composition, source, Young's modulus [GPa]
"TiNi (polycrystal, superelastic alloy, from indentation unloading, 298 K)", lab-measured, 50
"SiC (ceramic, hot-pressed, dense, <1% foreign phase)", lab-measured, 430
"C (Fd-3m, diamond, natural type IIa, approximate, any direction)", lab-measured, 1050
"Ni (commercially pure, cold drawn)", lab-measured, 214
W (along [111]), lab-measured, 385
"Cr0.415Al0.585N (film, B1 cubic)", lab-measured, 370
"Ho (P63/mmc, hcp)", lab-measured, 67.1
Si3N4, lab-measured, 380